Cr (bulk metal) by measurement -> resistivity 12.9 μΩ cm
Fe2VAl (Fm-3m, DO3 type, semiconductor-like temperature dependence, 300 K) by measurement -> resistivity 850 μΩ cm
Ca70Al27Au3 (amorphous, metallic glass) by measurement -> resistivity 210 μΩ cm
ZrC (Fm-3m, NaCl type (B1), 1273 K) by measurement -> resistivity 137 μΩ cm
NbSi2 (bulk material, depends strongly on preparation) by measurement -> resistivity 50.4 μΩ cm
Pd (273.15 K) by measurement -> resistivity 9.806 μΩ cm
Pb2Ru2O6.5 (pyrochlore, 300 K) by measurement -> resistivity 215 μΩ cm
Ni4Mo (polycrystal, fcc, short-range ordered, short-range ordered, on cooling at 60 C/min from 1300 C, 923 K) by measurement -> resistivity 151 μΩ cm
Sb (polycrystal, 373.2 K) by measurement -> resistivity 59 μΩ cm
U (α, ±10%, along [100], 273 K) by measurement -> resistivity 39.4 μΩ cm
Rh by measurement -> resistivity 5.5 μΩ cm
Cu0.978Ni0.022 (fcc, nominal composition, guide value) by measurement -> resistivity 5 μΩ cm